Experiments find that Ag (Fm-3m, fcc) has a shear modulus of 30 GPa. Experiment gives Al2O3 (ceramic, commercial grade AD-999, 298 K) a shear modulus of 158 GPa. Experiment gives Pr (hexagonal) a shear modulus of 14.8 GPa. Experiment gives Si (Fd-3m, diamond, single-crystal (C11-C12)/2, not polycrystal average, 300 K) a shear modulus of 51 GPa. Experiment gives Zr (P63/mmc, hcp) a shear modulus of 34.5 GPa. Experiment gives Au (resolved on {111}<11-2>, 1/(4 S1313) from elastic compliances, along [11-2], 298 K) a shear modulus of 19 GPa. Experiments find that BN (cubic (c-BN)) has a shear modulus of 405 GPa. Experiment gives Ag (wire, 373 K) a shear modulus of 27.1 GPa.